Experimental results

- KHF2 (I4/mcm, tetragonal): unit cell (measured) a = 5.67 Å, c = 6.81 Å
- Fe3S4 (hR7, hexagonal axes): unit cell (measured) a = 3.47 Å, c = 34.5 Å
- Ca6(Al12Si18O60)(H2O)36 (cowlesite, natural, Kuniga, Japan): unit cell (measured) a = 11.29 Å, b = 15.24 Å, c = 12.68 Å
- Ni0.7Zn0.3Fe2O4 (Fd-3m, ceramic, spinel, spinel phase in composite sintered at 1180 C): unit cell (measured) a = 8.38 Å
- CdGa2S4 (tetragonal chalcopyrite type, Bridgman-grown): unit cell (measured) a = 5.546 Å, c = 10.169 Å
- Co(NH3)5(H2O)SO4I (J1_1 type): unit cell (measured) a = 10.64 Å
- Ba3Ca1.18Nb1.82O8.73 (Fm-3m): unit cell (measured) a = 8.393 Å
- K2CrOH(CrO4)2: unit cell (measured) a = 9.267 Å, b = 6.077 Å, c = 7.813 Å
- Cd0.2Fe1.8SnS4: unit cell (measured) a = 10.39 Å
- CdI2 (γ, trigonal): unit cell (measured) a = 4.24 Å, c = 20.5 Å
- SnPd (MnP type (B31)): unit cell (measured) a = 3.86 Å, b = 6.12 Å, c = 6.31 Å
- NaAlSiO4 (high carnegieite, cubic, 1023 K): unit cell (measured) a = 7.325 Å
- YbGaCuO4 (R-3m, (1,1)-type): unit cell (measured) c = 24.16 Å
- NdTe3 (NdTe3 type): unit cell (measured) c = 4.364 Å
- NiNb3Se6 (P63/mmc, powder, Co1/4NbSe2 type): unit cell (measured) c = 12.413 Å
- Yb14MnBi11 (I41/acd, Ca14AlSb11 type): unit cell (measured) a = 16.989 Å, c = 22.248 Å
- HgBa2Ca2Cu3O8 (P4/mmm, tetragonal, Tc 133 K): unit cell (measured) a = 3.853 Å, c = 15.818 Å
- HoFeSi (P4/nmm, PbFCl type): unit cell (measured) a = 3.937 Å, c = 6.774 Å
- U2N2P (P-3m1, Ce2O2S type): unit cell (measured) a = 3.805 Å, c = 6.596 Å
- ZrN (Fm-3m, rock salt): unit cell (measured) a = 4.61 Å
- Ba0.74Na0.26B6 (cubic hexaboride): unit cell (measured) a = 4.256 Å
- ZrH1.92 (ε, face-centred tetragonal cell, in two-phase Zr-Y hydride, 298 K): unit cell (measured) a = 4.975 Å
- ZnIn2S4 (polytype III): unit cell (measured) c = 36.95 Å
- Cu2S (chalcocite (low, orthorhombic)): unit cell (measured) a = 11.92 Å, b = 27.33 Å, c = 13.44 Å
- Ca5(PO4)3OH (P63/m, powder, hydroxyapatite, 295 K): unit cell (measured) a = 9.418 Å, c = 6.884 Å
- Pr(PO3)3 (orthorhombic): unit cell (measured) a = 11.29 Å, b = 8.641 Å, c = 7.372 Å
- Sn (β, tetragonal, larger face-centred cell, a is sqrt(2) times conventional): unit cell (measured) a = 8.25 Å
- Na2CaMn7(PO4)6 (R-3, fillowite): unit cell (measured) a = 15.3 Å, c = 43.5 Å
- Ca5(SiO4)2CO3 (spurrite): unit cell (measured) a = 10.49 Å, b = 6.705 Å, c = 14.15 Å
- Mg2Th (Fd-3m, C15, phase stable at and above 800 C): unit cell (measured) a = 8.57 Å
- Cd3Pr (probably Fe3Al type (D0_3), originally reported as B32 structure): unit cell (measured) a = 7.2 Å
- CrSi2 (P6222, C40, as cast): unit cell (measured) a = 4.429 Å, c = 6.372 Å